Reported measurements

When Zr0.5Hf0.5Ni0.5Pd0.5Sn0.99Sb0.01 (half-Heusler, 298 K) is measured, the thermal conductivity is 3.1 W/(m K). When Pb (293 K) is measured, the thermal conductivity is 34.87 W/(m K). Researchers measured Al (standard conditions) and found that its thermal conductivity is 220 W/(m K). Researchers measured Al2O3 (R-3c, corundum, along c, 298 K) and found that its thermal conductivity is 38.9 W/(m K). Researchers measured Pb (fcc) and found that its thermal conductivity is 36 W/(m K). When Al (Fm-3m, fcc, commercial purity, 99.5%, annealed, 298 K) is measured, the thermal conductivity is 222.6 W/(m K). When Sm2O3 (Ia-3, cubic, Mn2O3 type) is measured, the thermal conductivity is 2.07 W/(m K). Researchers measured Nb (2000 K) and found that its thermal conductivity is 79.1 W/(m K). When Ti2O3 (R-3c, corundum type, lattice part, 298 K) is measured, the thermal conductivity is 4.4 W/(m K). When Si3N4 (hexagonal, 1273 K) is measured, the thermal conductivity is 6.58 W/(m K). When MoS2 (monolayer) is measured, the thermal conductivity is 34.5 W/(m K). When Bi (rhombohedral, in the basal plane, 273 K) is measured, the thermal conductivity is 9.53 W/(m K). When Y3Al5O12 (299 K) is measured, the thermal conductivity is 11.2 W/(m K). Researchers measured Cu and found that its thermal conductivity is 376.8 W/(m K). When SiC (ceramic, hot-pressed, 1000 K) is measured, the thermal conductivity is 60 W/(m K). Researchers measured SiN1.1 (amorphous, film, LPCVD film, 300 K) and found that its thermal conductivity is 3.2 W/(m K). Researchers measured C (amorphous, 800 K) and found that its thermal conductivity is 2.37 W/(m K). Researchers measured Sb (573 K) and found that its thermal conductivity is 16.7 W/(m K). When KGd(WO4)2 (Yb-doped) is measured, the thermal conductivity is 3.3 W/(m K). When S (353 K) is measured, the thermal conductivity is 0.216 W/(m K). Researchers measured Fe (Armco iron, 373 K) and found that its thermal conductivity is 66.9 W/(m K). Researchers measured YLiF4 (Nd-doped laser crystal, 0.8 wt% Nd2O3) and found that its thermal conductivity is 6 W/(m K). Researchers measured Al (298 K) and found that its thermal conductivity is 234.9 W/(m K). Researchers measured CoSb3 (Im-3, 1e+19 carriers per cm³, skutterudite, total, p-type, undoped, 99.9% dense, 298 K) and found that its thermal conductivity is 10 W/(m K).